Measurements on FeCl2 (R-3m, lawrencite) yield a density of 3.22 g/cm³.
By experiment, one obtains for ZnO a density of 5.61 g/cm³.
By experiment, one obtains for Zr (P63/mmc, α (hcp), commercially pure grade 702, may contain Hf, 293 K) a density of 6.51 g/cm³.
By experiment, one obtains for V2AlC (211 MAX phase) a density of 4.8 g/cm³.
Measurements on P4S5 (α, monoclinic, 298 K) yield a density of 2.17 g/cm³.
By experiment, one obtains for Ta2O5 (film, crystalline sputtered film, 100.5 nm thick, deposited at 670 C) a density of 8.27 g/cm³.
Measurements on RhTe2 (P-3m1) yield a density of 8.26 g/cm³.
Measurements on Ca10(PO4)6F2 (P63/m, fluorapatite, calculated from the unit cell) yield a density of 3.199 g/cm³.
By experiment, one obtains for CaSO4(H2O)2 a density of 2.3 g/cm³.
Measurements on S (α, orthorhombic) yield a density of 2.05 g/cm³.
By experiment, one obtains for Al2SiO4F2 (Pnma, topaz, 299 K) a density of 3.563 g/cm³.
By experiment, one obtains for MnO2 (P42/mnm, pyrolusite (β), pure material) a density of 5.06 g/cm³.